Laboratory data

Experiments find that UN (298 K) has a standard entropy of 62.4 J/(mol K).
Experiments find that ZnSe (F-43m, zincblende, 298 K) has a standard entropy of 70.3 J/(mol K).
Experiment gives ZnFe2O4 (cubic, 298 K) a standard entropy of 153.3 J/(mol K).
Experiments find that TlSe (α, weighted average of two third-law values, 298.15 K) has a standard entropy of 103 J/(mol K).
Experiment gives Sr(BrO3)2(H2O)1 (298 K) a standard entropy of 280 J/(mol K).
Experiments find that NiI2 (trigonal, 298 K) has a standard entropy of 141 J/(mol K).
Experiment gives LiAlO2 (298 K) a standard entropy of 53.3 J/(mol K).
Experiments find that Na (298 K) has a standard entropy of 51.1 J/(mol K).
Experiment gives BeSO4 (298.15 K) a standard entropy of 77.9 J/(mol K).
Experiments find that KO2 (298 K) has a standard entropy of 116.81 J/(mol K).
Experiments find that Pb2SiO4 (298 K) has a standard entropy of 180 J/(mol K).
Experiments find that ZnCl2 (tetragonal, 298 K) has a standard entropy of 111.5 J/(mol K).
Experiments find that CuFe2O4 has a standard entropy of 141 J/(mol K).
Experiment gives TiB2 (298 K) a standard entropy of 28.45 J/(mol K).
Experiments find that Eu (298.15 K) has a standard entropy of 80.793 J/(mol K).
Experiments find that PbS (Fm-3m, galena, 298 K) has a standard entropy of 91 J/(mol K).